In the laboratory, Au (film, at 650 nm, thick annealed film) shows an extinction coefficient of 3.97.

According to lab measurements, In0.53Al0.11Ga0.36As (film, at 1400 nm) has an extinction coefficient of 0.017.

In the laboratory, CoSi2 (Fm-3m, film, at 12398 nm, fluorite, epitaxial MBE film) shows an extinction coefficient of 44.647.

In the laboratory, As40S30Se30 (amorphous, film, at 632.8 nm, after halogen lamp exposure) shows an extinction coefficient of 0.013.

According to lab measurements, Cu (at 10000 nm) has an extinction coefficient of 60.

In the laboratory, GaAs (at 546.1 nm) shows an extinction coefficient of 0.304.

According to lab measurements, Cr (film, at 2500 nm, indicative, varies with preparation) has an extinction coefficient of 7.638.

In the laboratory, Au (at 589.3 nm, 298 K) shows an extinction coefficient of 2.83.